Values from experiment

Lu (P63/mmc, α (hcp), mean over the 12 nearest neighbours, for Lu-Lu, 298 K) by measurement -> bond length 3.47 Å
Pu2C3 (I-43d, Pu2C3 type, for Pu-C) by measurement -> bond length 2.48 Å
FePO4 (heterosite, average Fe-O bond length, for Fe-O) by measurement -> bond length 2.015 Å
Na2SeO4 (Fddd, for Se-O) by measurement -> bond length 1.654 Å
Na2O (for Na-O) by measurement -> bond length 2.41 Å
Li7PN4 (P-43n, powder, one of two P sites, for P-N) by measurement -> bond length 1.69 Å
ThOSe (P4/nmm, PbFCl type, for Th-Se) by measurement -> bond length 3.16 Å
Cu(OH)IO3 (Pnma, salesite, shorter of two in-plane distances, for Cu-O) by measurement -> bond length 1.95 Å
Li (bcc, for Li-Li, 293 K) by measurement -> bond length 3.039 Å
Ca2UO5 (P21/c, monoclinic, shortest U-O bond, at U(2), for U-O) by measurement -> bond length 1.953 Å
Pb2O(CrO4) (phoenicochroite, mean over CrO4 tetrahedron, for Cr-O) by measurement -> bond length 1.67 Å
Sr3As4 (Fdd2, shortest, for As-As) by measurement -> bond length 2.48 Å
K0.75NbMoP3O12 (Pbcm, for P-O) by measurement -> bond length 1.52 Å
K2Co(NCS)4(H2O)3 (P21212, for C-S) by measurement -> bond length 1.64 Å
K2ZnO2 (orthorhombic, for Zn-O) by measurement -> bond length 2.04 Å
CaH2 (Pnma, PbCl2 type, mean over 9-coordinate shell, for Ca-H) by measurement -> bond length 2.41 Å
RhP2 (P21/c, arsenopyrite type, shorter, bonding metal-metal distance, for Rh-Rh, 298 K) by measurement -> bond length 2.68 Å
TcCl4 (Pbca, shortest, non-bridging Cl, for Tc-Cl) by measurement -> bond length 2.24 Å
CoP3 (Im-3, skutterudite, longer edge of anion ring, for P-P, 298 K) by measurement -> bond length 2.34 Å
Mo6Se8 (R-3, Chevrel phase, average of four intracluster distances, for Mo-Se) by measurement -> bond length 2.563 Å
BaTiO3 (orthorhombic, shortest of three Ti-O distances, for Ti-O, 263 K) by measurement -> bond length 1.9 Å
(ClS)2N(MoCl5(NSCl)) (P21/c, in cation, S(3)-Cl(8), for S-Cl) by measurement -> bond length 1.991 Å
CoPt (for Co-Pt) by measurement -> bond length 2.64 Å
U2Ni2In (P4/mbm, powder, Mo2FeB2 type, shortest U-U distance, for U-U) by measurement -> bond length 3.58 Å
Na8Al6Si6O24I2 (sodalite, for Na-I) by measurement -> bond length 3.089 Å
Mg2Si (Fm-3m, CaF2 type, for Mg-Si) by measurement -> bond length 2.75 Å
CaSiO3 (amorphous, glass; peak of oxygen distribution, not mean, for Ca-O) by measurement -> bond length 2.38 Å
K2MnF3SO4 (Pbcn, bridging F(1), long bonds of distorted octahedron, for Mn-F) by measurement -> bond length 2.04 Å
NdB6 (Pm-3m, CaB6 type, for Nd-B) by measurement -> bond length 3.031 Å
CdSb (for Cd-Cd) by measurement -> bond length 2.99 Å
CaFe2(OH)(PO4)2 (Pbam, melonjosephite, mean distance, for P-O) by measurement -> bond length 1.54 Å
IrAs3 (Im-3, CoAs3 type (skutterudite), for As-As) by measurement -> bond length 2.473 Å